LaMg (Pm-3m, CsCl type, 298 K) | measured | unit cell a = 3.965 Å
Ca4CuMn2O9 (modulated BaNiO3-related, modulated structure with two c-axis subcell repeats) | measured | unit cell a = 9.195 Å